Experiment gives InP (direct, 300 K) a band gap of 1.27 eV.